Values from experiment

composition, source, elastic constant C13 [GPa]
Al2O3 (sapphire), measured, 114
"Zr (P63/mmc, α)", measured, 65
"CdS (hexagonal, 298 K)", measured, 48
KH2PO4 (tetragonal), measured, 14
In (293 K), measured, 40
Si3N4 (298 K), measured, 127
"Ru (P63/mmc, hcp, 300 K)", measured, 168
Co2SiO4 (400 K), measured, 104
"Al2O3 (R-3c, corundum, 1200 K)", measured, 105
"BaTiO3 (tetragonal, 298 K)", measured, 123
Cd, measured, 40
"U (orthorhombic, 298 K)", measured, 22
"Fe2SiO4 (fayalite, 300 K)", measured, 98
"CaCO3 (R-3c, calcite)", measured, 51
Fe2SiO4 (300 K), measured, 99
NaBi(MoO4)2 (scheelite type), measured, 36
"Sn (I41/amd, β (white tin), tetragonal, adiabatic, 301 K)", measured, 37
"ZnS (P63mc, wurtzite)", measured, 51